Experimental results

| compound | band gap [eV], lab-measured |
|---|---|
| InSb (zinc blende, 298 K) | 0.18 |
| La2Ti2O7 (monoclinic perovskite) | 3.8 |
| SiC (4H, p-type) | 3.28 |
| ZnIn2Se4 (I-4, thiogallate, indirect, optical, 300 K) | 1.74 |
| LuVO4 (I41/amd) | 3.8 |
| Mn2SnS4(N2H4)2 (approximate) | 2.2 |
| GaAs (film, 6.2e+19 carriers per cm³, p-type, heavily C-doped, narrowed gap with band tailing, photoluminescence low-energy edge, 298 K) | 1.32 |
| WO3 | 2.4 |
| Si (diamond, 600 K) | 1.04 |
| GaSb (F-43m, zincblende, direct, excitonic gap plus assumed 1.4 meV exciton binding energy, photoluminescence, 2 K) | 0.81 |
| CdGeAs2 (298 K) | 0.54 |
| AgI (β, hexagonal, direct, at low temperature) | 3.02 |